Y2SiO5 (C2/c, ceramic, X2, 500 to 1573 K) by measurement -> linear thermal expansion coefficient 8.36 10⁻⁶/K
RbCl (Fm-3m, NaCl structure, 100 K) by measurement -> linear thermal expansion coefficient 27.2 10⁻⁶/K
Ti (273 to 373 K) by measurement -> linear thermal expansion coefficient 8.9 10⁻⁶/K
Rh (fcc, 273 to 373 K) by measurement -> linear thermal expansion coefficient 8 10⁻⁶/K
Cd (500 K) by measurement -> linear thermal expansion coefficient 38.4 10⁻⁶/K
Pb (Fm-3m, fcc, 273 to 373 K) by measurement -> linear thermal expansion coefficient 29.2 10⁻⁶/K
Tl (polycrystal, 273 to 373 K) by measurement -> linear thermal expansion coefficient 29.4 10⁻⁶/K
MgTi2O5 (pseudobrookite, Cmcm setting, along b, 293 to 1293 K) by measurement -> linear thermal expansion coefficient 10.8 10⁻⁶/K
Co (99.9% purity, above hcp-fcc transformation, 1023 K) by measurement -> linear thermal expansion coefficient 16.8 10⁻⁶/K
B2O3 (amorphous, glass, 0.01 mol% Na2O, 77 to 298 K) by measurement -> linear thermal expansion coefficient 14 10⁻⁶/K
Ba2NaNb5O15 (along c, 773 to 823 K) by measurement -> linear thermal expansion coefficient -49 10⁻⁶/K
SiC (β, 700 K) by measurement -> linear thermal expansion coefficient 4.42 10⁻⁶/K
LaPO4 (1273 K) by measurement -> linear thermal expansion coefficient 10.5 10⁻⁶/K
Sr2TiO4 (I4/mmm, powder, K2NiF4 type, along c, 298 to 1273 K) by measurement -> linear thermal expansion coefficient 12.7 10⁻⁶/K
MnO (298 to 1273 K) by measurement -> linear thermal expansion coefficient 13.5 10⁻⁶/K
Al2O3 (ceramic, 99.6% alumina) by measurement -> linear thermal expansion coefficient 7.1 10⁻⁶/K